PdSi has a gap of 0 eV. It is a metal. LaSi10 has a gap of 0 eV. It is a metal. Nb3Si is a metal (E_g = 0 eV). CaSiN2 (orthorhombic) is characterized by a gap of 4.16 eV.